Experimental results

[measured] Cr (Im-3m, bcc): Young's modulus = 298 GPa
[measured] Si3N4 (whisker, tensile along its axis): Young's modulus = 379 GPa